Reported measurements

## Mg2SiO4 (wadsleyite (β), hydrous, 0.73 wt% H2O; adiabatic, finite-strain fit to zero pressure, 300 K)
Experimental results
bulk modulus: 161.1 GPa

## Fe2SiO4 (fayalite)
Experimental results
bulk modulus: 119 GPa

## RbF (Fm-3m, NaCl structure)
Experimental results
bulk modulus: 26.68 GPa

## Pb(Mg0.3333Nb0.6667)0.67Ti0.33O3 (Hill average from multidomain crystal constants, tentative data)
Experimental results
bulk modulus: 108 GPa

## CoS2 (cattierite, linear P-V fit to 3.6 GPa)
Experimental results
bulk modulus: 118.3 GPa

## Ti2GeC
Experimental results
bulk modulus: 211 GPa

## KCl (adiabatic, 500 K)
Experimental results
bulk modulus: 16.1 GPa

## Dy (adiabatic, 293 K)
Experimental results
bulk modulus: 41 GPa

## Fe2SiO4 (Fd-3m, spinel)
Experimental results
bulk modulus: 192 GPa

## HoNi2B2C (I4/mmm, 298 K)
Experimental results
bulk modulus: 199 GPa

## RbF (Fm-3m, rock salt, adiabatic, from single-crystal constants, 295 K)
Experimental results
bulk modulus: 27.72 GPa

## SiO2 (amorphous, fused quartz)
Experimental results
bulk modulus: 36.6 GPa

## Ca3Al2(O4H4)3 (powder, katoite (hydrogrossular))
Experimental results
bulk modulus: 66 GPa

## Ba
Experimental results
bulk modulus: 9.3 GPa

## Pb0.851Tl0.149 (from single-crystal elastic constants, 77 K)
Experimental results
bulk modulus: 45.6 GPa

## H2O (ice VII/VIII, Birch-Murnaghan, extrapolated to zero pressure, 100 K)
Experimental results
bulk modulus: 23.6 GPa

## CaO
Experimental results
bulk modulus: 109 GPa

## Mg2Sn (adiabatic, 298 K)
Experimental results
bulk modulus: 41.66 GPa

## MgSiO3 (perovskite, isotropic aggregate (VRH) from single-crystal moduli, 298 K)
Experimental results
bulk modulus: 246.4 GPa

## Mg2SiO4 (Pnma, forsterite, isothermal, 298 K)
Experimental results
bulk modulus: 127.77 GPa

## Lu
Experimental results
bulk modulus: 50 GPa

## MgO (periclase, derived from measured single-crystal elastic constants)
Experimental results
bulk modulus: 162.9 GPa

## Nb (300 K)
Experimental results
bulk modulus: 170.2 GPa

## MgSiO3 (majorite)
Experimental results
bulk modulus: 167 GPa

## KMgF3 (perovskite, adiabatic)
Experimental results
bulk modulus: 75 GPa

## GdH3 (fcc, high-pressure phase, extrapolated to zero pressure, pressure derivative fixed at 4)
Experimental results
bulk modulus: 78 GPa

## Ti2SnC (MAX phase)
Experimental results
bulk modulus: 152 GPa

## CaCO3 (R-3c, calcite, isotropic aggregate value)
Experimental results
bulk modulus: 70.2 GPa

## RbMnF3 (from measured elastic constants, 300 K)
Experimental results
bulk modulus: 67.5 GPa

## Na (Im-3m, bcc, annealed, 298 K)
Experimental results
bulk modulus: 6.967 GPa

## MoSe2
Experimental results
bulk modulus: 45.7 GPa

## ZnCl2 (distorted CdI2 type, high-pressure form)
Experimental results
bulk modulus: 45 GPa